According to lab measurements, NiSb (NiAs type, for Ni-Sb) has a bond length of 2.62 Å. In the laboratory, EuFeO3 (Pnma, shortest of three Fe-O distances, for Fe-O) shows a bond length of 2 Å. In the laboratory, Mg2SiO4 (Pnma, forsterite, Mg(2)-O(2) bond, for Mg-O, 298 K) shows a bond length of 2.045 Å. In the laboratory, Ba (Im-3m, A2 (body-centered cubic), for Ba-Ba) shows a bond length of 4.343 Å. In the laboratory, Cu3Se2 (Cu3Se2 type, tP10, Cu(1)-Cu(2), for Cu-Cu) shows a bond length of 2.63 Å. According to lab measurements, Pb(SCN)2 (for Pb-N) has a bond length of 2.7 Å. In the laboratory, Au (Fm-3m, fcc, for Au-Au) shows a bond length of 2.89 Å. According to lab measurements, InN (P63mc, wurtzite, for In-N) has a bond length of 2.156 Å.